Table 8. Bandgap of some solids
Material	Eg (eV)
Fe₃Sc₂Si₅	0
iron diselenide (FeSe₂)	0.9